Experimental results

## GaN (donor, approximate, for N vacancy)
Lab-measured results
defect level below the conduction band: 0.06 eV

## Si (acceptor, 0/- transition, interstitial boron, negative-U, for B interstitial)
Lab-measured results
defect level below the conduction band: 0.35 eV

## GaAs (donor, shallow, for Sn)
Lab-measured results
defect level below the conduction band: 0.006 eV

## In0.05Ga0.95As (film, thermal emission activation energy, n-type MBE layer, for EL2 defect)
Lab-measured results
defect level below the conduction band: 0.796 eV

## Si (for MnB complex)
Lab-measured results
defect level below the conduction band: 0.5 eV

## Si (substitutional P bound to a vacancy, for phosphorus-vacancy pair)
Lab-measured results
defect level below the conduction band: 0.4 eV

## Si (double acceptor level, -/2- transition, for Zn)
Lab-measured results
defect level below the conduction band: 0.52 eV

## Si (donor, for substitutional C-H complex)
Lab-measured results
defect level below the conduction band: 0.16 eV

## Si (donor, for Hg)
Lab-measured results
defect level below the conduction band: 0.79 eV

## Si (donor, substitutional, ionisation energy, for Sb)
Lab-measured results
defect level below the conduction band: 0.039 eV

## Si (deep acceptor, for vacancy-oxygen pair (A-center))
Lab-measured results
defect level below the conduction band: 0.17 eV

## SiC (P63mc, 4H, 0/- transition, tentative assignment, semi-insulating, for carbon antisite-carbon vacancy pair)
Lab-measured results
defect level below the conduction band: 1.1 eV

## Si (donor (+/0), interstitial, for Fe)
Lab-measured results
defect level below the conduction band: 0.8 eV

## SiC (film, 4H, acceptor, proton irradiated, for C vacancy (Z1/Z2 centre))
Lab-measured results
defect level below the conduction band: 0.72 eV